formula, source, bond length [Å]
"CoAs2 (P21/c, arsenopyrite type, shorter, bonding metal-metal distance, for Co-Co, 298 K)", measured, 2.77
"Eu6S(BO3)4 (P63mc, shortest, Eu2-O2, for Eu-O)", measured, 2.404
"Cu15Si4 (shortest of several distances, for Cu-Cu)", measured, 2.47
"Fe2B (tetragonal, for Fe-Fe)", measured, 2.41
"Lu2O3 (Ia-3, Mn2O3 type, mean distance, six-coordinate metal, for Lu-O)", measured, 2.22
"Cs2Ti4Nb6Cl18O6 (mean, inner O ligand, for Nb-O)", measured, 2.023
"K2MoOF5(H2O) (four F cis to oxo, for Mo-F)", measured, 1.88
"Ba1.14Mo8O16 (Mo1-O8 edge, regular cluster, for Mo-O)", measured, 2.022
MnTe2 (for Te-Te), measured, 2.75
"SrIrO3 (C2/c, 6H, average in Ir1O6 octahedron, for Ir-O)", measured, 2.006
"Ho7NiI12 (R-3, shortest Ho-Ho in cluster, for Ho-Ho, 293 K)", measured, 3.7044
"(NH4)2Cu(SO4)2(H2O)6 (water H2O(8), first H, riding-motion corrected, for O-H)", measured, 0.993
"Cs2KMnF6 (equatorial, for Mn-F)", measured, 1.92
"CsLiF2 (mean of 6 nearest F, for Cs-F)", measured, 3.07
"AlN (four-coordinate structure, for Al-N)", measured, 1.9
"Pu (Fm-3m, fcc, for Pu-Pu)", measured, 3.285